composition	unit cell (measured)
Mg(NH3)6Br2 (J1_1 type)	a = 10.49 Å
Zn2Ti3O8	a = 8.395 Å